Experiments find that MgCO3 (at 589 nm, magnesite, mean index) has a refractive index of 1.6.
Experiment gives Na0.5K0.5Cl (at 589 nm) a refractive index of 1.514.
Experiments find that SiO2 (at 589 nm, cristobalite, in the basal plane) has a refractive index of 1.487.
Experiments find that Cu2(OH)3Cl (at 535 nm, atacamite, greatest principal value) has a refractive index of 1.88.
Experiments find that K2SeO4 (at 434 nm, orthorhombic, middle principal value) has a refractive index of 1.5517.
Experiment gives KNO3 (Pnma, at 687 nm, niter, middle principal value) a refractive index of 1.4988.
Experiments find that TiO2 (Pbca, brookite, higher of two listed indices) has a refractive index of 2.705.
Experiment gives InSb (F-43m, at 7000 nm, zincblende, approximate, near band-gap wavelength) a refractive index of 4.2.
Experiment gives Ce(SO4)2(H2O)4 (orange form, middle principal value) a refractive index of 1.668.
Experiments find that KCo(NH3)2(NO2)4 (at 589 nm, orthorhombic, least principal value) has a refractive index of 1.702.
Experiments find that Bi4Ge3O12 (I-43d, at 480 nm, eulytine) has a refractive index of 2.15.
Experiment gives MoSe2 (monolayer, at 633 nm) a refractive index of 4.6226.
Experiment gives GaP (300 K) a refractive index of 3.3.
Experiment gives SiC (F-43m, 3C, zincblende, 298 K) a refractive index of 2.7.
Experiments find that HAl2Fe3(PO4)4F(H2O)18 (at 589 nm, least principal value) has a refractive index of 1.522.
Experiment gives Si (at 10000 nm, 750 K) a refractive index of 3.5045.